Laboratory data

compound, source, thermal conductivity [W/(m K)]
"Ga2Te3 (lowest value, nearly temperature independent)", lab-measured, 0.5
"SiC (ceramic, hot-pressed, porosity below 1%)", lab-measured, 65
"UO2 (Fm-3m, fluorite, 298 K)", lab-measured, 8.4
"BaSnO3 (ceramic, 95% dense, 1273 K)", lab-measured, 3.2